LiB3N2H12 (P-42c, tetragonal) by measurement -> unit cell a = 4.02 Å, c = 16.95 Å
Nb3Ge (Pm-3n, film, A15, before irradiation, at least 95% A15 phase) by measurement -> unit cell a = 5.14 Å
(NH4)3ScF6 (Fm-3m, α, cubic, high-temperature) by measurement -> unit cell a = 9.26 Å
Ni2AlSi (P213, FeSi type (B20)) by measurement -> unit cell a = 4.56 Å
Gd2Ge2O7 (Fd-3m, pyrochlore, high-pressure form) by measurement -> unit cell a = 9.99 Å
Ca2SiS4 (orthorhombic) by measurement -> unit cell c = 6.21 Å
Bi4Ti2.920Fe0.080O12.00 (layered perovskite, 298 K) by measurement -> unit cell a = 5.41 Å, b = 5.45 Å, c = 32.84 Å
UO3 (P-3m1, α) by measurement -> unit cell a = 3.97 Å, c = 4.16 Å